Reported measurements

## Ti3Re (Im-3m, bcc, disordered solid solution)
Experimental results
unit cell: a = 3.199 Å

## GaSe (P-6m2, ε)
Experimental results
unit cell: a = 3.75 Å, c = 15.9 Å

## Cu2S (P63/mmc, high chalcocite (hexagonal))
Experimental results
unit cell: c = 6.68 Å

## EuBa2Cu3O7 (nominal O7)
Experimental results
unit cell: a = 3.869 Å